Values from experiment

When Al0.1CoCrFeNi (polycrystal, fcc, cold-rolled 50%, textured, along transverse direction) is measured, the bulk modulus is 146.86 GPa.